## Cd0.18Hg0.82Te (film, 4e+16 carriers per cm³, n-type, as-grown by MBE at 180 C, Hall, 300 K)
Measured results
electron mobility: 1.7 m²/(V s)